Measured properties

- GaAs (8e+19 carriers per cm³, p-type, Zn-implanted, degenerate, approximate, Hall, 300 K): hole mobility (lab-measured) 45 cm²/(V s)
- Si (film, polysilicon, B-implanted 5e14 cm-2, laser annealed, grains 25 x 2 um): hole mobility (lab-measured) 44 cm²/(V s)
- SiC (F-43m, 1e+16 carriers per cm³, 3C, carriers is doping density): hole mobility (lab-measured) 40 cm²/(V s)
- Cu3SbSe4 (2.4e+18 carriers per cm³, sphalerite, Hall): hole mobility (lab-measured) 135 cm²/(V s)
- CeFe4P12 (Im-3, polycrystal, 1.4e+19 carriers per cm³, filled skutterudite, p-type, hot-pressed, 99% dense): hole mobility (lab-measured) 25 cm²/(V s)
- PbTe (maximum value, Hall, 77 K): hole mobility (lab-measured) 21600 cm²/(V s)
- Si (relatively pure sample, 300 K): hole mobility (lab-measured) 500 cm²/(V s)
- C (Fd-3m, diamond, 298 K): hole mobility (lab-measured) 1400 cm²/(V s)